Laboratory data

Experiment gives NaCaB5O9(H2O)8 (ulexite) a density of 2 g/cm³.
Experiment gives TlBr (Pm-3m, CsCl type) a density of 7.5 g/cm³.
Experiments find that Na11.08Sn2SbS12 (tetragonal, calculated from X-ray cell, 280 K) has a density of 2.5 g/cm³.
Experiment gives CaO (ceramic, true density) a density of 3.3 g/cm³.
Experiment gives Pm (hexagonal, 293 K) a density of 7.3 g/cm³.
Experiment gives Ag3P11 (Cm, monoclinic, X-ray density) a density of 3.9 g/cm³.
Experiment gives Pt0.947W0.053 a density of 21 g/cm³.
Experiments find that CsNO3 (hexagonal) has a density of 3.7 g/cm³.
Experiments find that Pb9Sb22S42 (zinkenite, hexagonal) has a density of 5.3 g/cm³.
Experiment gives HgO (montroydite, orthorhombic) a density of 11 g/cm³.
Experiments find that Mg1.72Fe0.28SiO4 (olivine, 298 K) has a density of 3.5 g/cm³.
Experiment gives Li2ThN2 (P-3) a density of 7 g/cm³.
Experiments find that NH4B5O8(H2O)4 has a density of 1.6 g/cm³.
Experiment gives CaB2O4 (calciborite) a density of 2.9 g/cm³.
Experiment gives LaMnO3 a density of 6.6 g/cm³.
Experiment gives LaGa0.80Sn0.20Sb2 (SmGaSb2 type) a density of 6.9 g/cm³.